Experiments find that N2O4 (solid) has a melting point of -9.5 °C.

Experiments find that Ca(NO3)2(H2O)4 (II) has a melting point of 42.6 °C.

Experiments find that Na0.285Pb0.715 (β) has a melting point of 320 °C.

Experiments find that Be (P63/mmc, hcp) has a melting point of 1283 °C.

Experiment gives Ti (liquidus, commercially pure grade 1) a melting point of 1670 °C.

Experiments find that SnI2 has a melting point of 316 °C.

Experiment gives Na2Si2O5 (P21/c, natrosilite (β)) a melting point of 850 °C.

Experiments find that Bi2S3 has a melting point of 777 °C.

Experiments find that K2S6 (incongruent) has a melting point of 189 °C.

Experiments find that SrI2(H2O)6 (congruent melting of hydrate) has a melting point of 84 °C.

Experiments find that Hg2Na5 (incongruent) has a melting point of 66 °C.

Experiments find that KBe2Cl5 has a melting point of 398 °C.

Experiment gives Ta a melting point of 3029 °C.

Experiments find that Al (commercially pure) has a melting point of 659 °C.

Experiments find that SnSe (orthorhombic) has a melting point of 860 °C.

Experiments find that LiBr has a melting point of 552 °C.